Measured properties

Measurements on Y3Al5O12 (Ia-3d, garnet, Nd-doped) yield a heat capacity of 350 J/(mol K). By experiment, one obtains for Cs2CO3 (298 K) a heat capacity of 124 J/(mol K). By experiment, one obtains for Nd (298 K) a heat capacity of 27.44 J/(mol K). By experiment, one obtains for Pt (approximate value, 294 K) a heat capacity of 26.1 J/(mol K). Measurements on Al (300 K) yield a heat capacity of 24.8 J/(mol K). By experiment, one obtains for Rb (300 K) a heat capacity of 30 J/(mol K). Measurements on MgS (298 K) yield a heat capacity of 45.58 J/(mol K). By experiment, one obtains for PbSO4 (Pnma, anglesite, 298 K) a heat capacity of 103.21 J/(mol K). By experiment, one obtains for Mg (standard conditions) a heat capacity of 25.28 J/(mol K). By experiment, one obtains for Fe (mean over 0 to 100 C, 273 to 373 K) a heat capacity of 25.7 J/(mol K). By experiment, one obtains for Na2S (298 K) a heat capacity of 79 J/(mol K). Measurements on Ti (298.15 K) yield a heat capacity of 25.02 J/(mol K). By experiment, one obtains for BN (ceramic, hexagonal, 298 K) a heat capacity of 19.4 J/(mol K). By experiment, one obtains for PbO2 a heat capacity of 60.99 J/(mol K). By experiment, one obtains for ZrN a heat capacity of 39.6 J/(mol K). By experiment, one obtains for Be13U (298.15 K) a heat capacity of 242.3 J/(mol K). Measurements on MnO2 (P42/mnm, pyrolusite, 298 K) yield a heat capacity of 54.14 J/(mol K). By experiment, one obtains for CoO (just above heat-capacity peak at about 287 K, 297.34 K) a heat capacity of 55.52 J/(mol K). Measurements on Sn (mean over range, 292 to 372 K) yield a heat capacity of 27.4 J/(mol K). Measurements on Cs (298 K) yield a heat capacity of 31.7 J/(mol K). Measurements on Ce (298 K) yield a heat capacity of 29 J/(mol K). Measurements on Bi (rhombohedral, 298 K) yield a heat capacity of 25.1 J/(mol K). Measurements on Mg (99.8% Mg, 298 K) yield a heat capacity of 25.4 J/(mol K). Measurements on TaC0.88 (ordered carbon vacancies, 300 K) yield a heat capacity of 35.92 J/(mol K). By experiment, one obtains for Te a heat capacity of 25.4 J/(mol K). Measurements on CaCO3 (calcite, 298.15 K) yield a heat capacity of 83.74 J/(mol K). Measurements on Re (hcp, 298 K) yield a heat capacity of 27.3 J/(mol K). By experiment, one obtains for La a heat capacity of 28 J/(mol K). Measurements on TiAl3 (298 K) yield a heat capacity of 98.38 J/(mol K). By experiment, one obtains for Ag (purest grade, 293 K) a heat capacity of 25.2 J/(mol K). By experiment, one obtains for AlH3 (298 K) a heat capacity of 40.2 J/(mol K). Measurements on Cu (commercial-purity copper) yield a heat capacity of 24.48 J/(mol K).